Values from experiment

compound	elastic constant C12 (measured) [GPa]
CaWO4 (293 K)	55.4
ZnS (hexagonal)	60
AgCl (298 K)	36
Cu0.9583Ga0.0417	121
RbI (120 K)	3.14
Cu (293 K)	121.4
CuZn (beta-brass, 298 K)	109.1
Sm3Ga5O12 (garnet, 293 K)	113.52
KCl0.205Br0.795 (298 K)	6.15
Cu0.518Zn0.482 (298 K)	109.56
FeGe2 (293 K)	67
Al (cubic, 298 K)	60.41